Experimental results

YBa2Cu3O7 (orthorhombic 123 structure) was studied experimentally, and its unit cell equals a = 3.82 Å, b = 3.89 Å, c = 11.68 Å.
Tl2Ba2CaCu2O8 (Bi2212 type) was studied experimentally, and its unit cell equals a = 3.86 Å, c = 29.39 Å.